Table 6. Energy gap of some solids
Material	E_g (eV)
Cu4Al3	0
purple plague (AuAl2)	0
Al1.04In0.96P2	2.3
LiAlB14	1.82